Values from experiment

[lab-measured] NH4Br (at 83000 nm, solid, residual-ray band): reflectance = 42 %